Laboratory data

According to lab measurements, NdGdFe16Co (R-3m, powder, Th2Zn17 type) has a Curie temperature of 527 K. According to lab measurements, Fe0.888Zn0.112 (solid solution) has a Curie temperature of 981.3 K. In the laboratory, NpOs2 (Fd-3m, MgCu2 type) shows a Curie temperature of 7.5 K. In the laboratory, LaFe11.05Co0.94Si1.01 shows a Curie temperature of 287 K. In the laboratory, MnFe2O4 (ferrimagnetic) shows a Curie temperature of 573 K. According to lab measurements, DyFe10V2 (I4/mmm, ThMn12 type) has a Curie temperature of 540 K. In the laboratory, Y2Fe14B (tetragonal R2Fe14B) shows a Curie temperature of 565 K. According to lab measurements, CuCr2Se3.2Br0.8 (approximate) has a Curie temperature of 300 K.